Values from experiment

## Ni52Co3Fe18Ga27 (14M martensite, magnitude only, 4.2 K)
Experimental results
magnetic anisotropy constant: 0.03 MJ/m³

## Fe0.50Co0.10Ni0.40 (Fm-3m, fcc, K1; alloy percentages not stated as at.% or wt.%, 473 K)
Experimental results
magnetic anisotropy constant: 0.00187 MJ/m³

## MnFe2O4 (300 K)
Experimental results
magnetic anisotropy constant: -0.003 MJ/m³

## Fe0.940Si0.060 (K1; 3.1 wt% Si, 300 K)
Experimental results
magnetic anisotropy constant: 0.0365 MJ/m³

## Ni52.1Mn27.3Ga20.6 (NM martensite, uniaxial Ku)
Experimental results
magnetic anisotropy constant: -0.203 MJ/m³

## Fe0.1Co0.4Ni0.5 (K1; composition in %, 473 K)
Experimental results
magnetic anisotropy constant: -0.0054 MJ/m³

## Fe0.35Ni0.65 (573 K)
Experimental results
magnetic anisotropy constant: 0.001 MJ/m³

## Co (hcp, 300 K)
Experimental results
magnetic anisotropy constant: 0.53 MJ/m³

## Mn1.9Fe1.1O4 (90 K)
Experimental results
magnetic anisotropy constant: -0.032 MJ/m³

## Mn0.50Fe2.50O4 (90 K)
Experimental results
magnetic anisotropy constant: -0.0107 MJ/m³

## Yb3Fe5O12 (Ia-3d, garnet, 250 K)
Experimental results
magnetic anisotropy constant: -0.00075 MJ/m³

## Fe0.65Co0.35 (Im-3m, bcc (A2), K1, approximate)
Experimental results
magnetic anisotropy constant: 0.02 MJ/m³

## Fe (Im-3m, bcc, first-order cubic constant, labelled K4, 298 K)
Experimental results
magnetic anisotropy constant: 0.048 MJ/m³

## HfCo7 (orthorhombic)
Experimental results
magnetic anisotropy constant: 1.6 MJ/m³

## Ni49.7Mn29.1Ga21.2 (5M martensite, uniaxial Ku)
Experimental results
magnetic anisotropy constant: 0.175 MJ/m³

## Ba3Zn2Fe24O41 (P63/mmc, Z-type hexagonal ferrite (Zn2Z), 298 K)
Experimental results
magnetic anisotropy constant: 0.066 MJ/m³

## CoFe2O4 (cubic, K1, 298 K)
Experimental results
magnetic anisotropy constant: 0.2 MJ/m³

## BaCo0.5Fe17.5O27 (P63/mmc, W-type hexaferrite, K1, 77 K)
Experimental results
magnetic anisotropy constant: -0.004 MJ/m³

## Fe (film, K1, (100) film on GaAs)
Experimental results
magnetic anisotropy constant: 0.041 MJ/m³

## Gd2.1Co16.8 (R-3m, Th2Zn17 type, 298 K)
Experimental results
magnetic anisotropy constant: 0.3 MJ/m³

## CuFe2O4 (spinel, slow-cooled)
Experimental results
magnetic anisotropy constant: -0.006 MJ/m³

## MnFe2O4 (spinel, K1, 290 K)
Experimental results
magnetic anisotropy constant: -0.00407 MJ/m³

## Fe2.69Ti0.31O4 (80 K)
Experimental results
magnetic anisotropy constant: -0.001 MJ/m³

## Ca3Fe3.25V1.5Sc0.25O12 (garnet, 293 K)
Experimental results
magnetic anisotropy constant: -4.2e-05 MJ/m³